Measured properties

## GeO2 (amorphous, fused germania)
Experimental results
Poisson's ratio: 0.192

## TiO2
Experimental results
Poisson's ratio: 0.268

## Al2O3 (ceramic, 99% alumina substrate)
Experimental results
Poisson's ratio: 0.22

## KAl3Si3O10(OH)2 (muscovite, natural mineral)
Experimental results
Poisson's ratio: 0.25

## Si3N4 (amorphous, film, LPCVD, approximate)
Experimental results
Poisson's ratio: 0.27

## SiO2 (amorphous, film, oxide deposited from TEOS)
Experimental results
Poisson's ratio: 0.16

## SiO2 (amorphous, 298 K)
Experimental results
Poisson's ratio: 0.2

## Er
Experimental results
Poisson's ratio: 0.238

## BeO (P63mc, bromellite)
Experimental results
Poisson's ratio: 0.23

## RbCl (polycrystal, 298 K)
Experimental results
Poisson's ratio: 0.3

## Si3N4 (ceramic, hot-pressed, density 3.31 g/cm3)
Experimental results
Poisson's ratio: 0.27

## Pb5Ge3O11 (trigonal, Hill average of single-crystal constants, adiabatic, 298 K)
Experimental results
Poisson's ratio: 0.248